Laboratory data

compound, source, unit cell
"ThMn2Ge2 (I4/mmm, powder, ThCr2Si2 type)", measured, "a = 4.09 Å, c = 10.907 Å"
"Pt0.97S2 (P-3m1, trigonal)", measured, "a = 3.542 Å, c = 5.043 Å"
"NaCa2.5Al6Si10O32(H2O)13 (I-4m2, powder, garronite)", measured, "a = 9.927 Å, c = 10.303 Å"
Ca5V2O10, measured, "a = 7.134 Å, b = 11.32 Å, c = 12.45 Å"
"(H3O)Fe3(SO4)2(OH)6 (hydronium jarosite, synthetic)", measured, c = 17.01 Å
"Mn0.492Ni0.508 (P4/mmm, CuAu (L1_0) type, face-centred tetragonal cell)", measured, "a = 3.732 Å, c = 3.537 Å"
"GdClH (R-3m, ZrBr type)", measured, "a = 3.826 Å, c = 27.471 Å"
"W (Im-3m, bcc, 298 K)", measured, a = 3.15 Å